{"formula": "LiIn(WO4)2", "source": "experimental", "monoclinic angle β [°]": 91.04}
{"formula": "Ga2S3 (α, monoclinic, ordered)", "source": "experimental", "monoclinic angle β [°]": 141.25}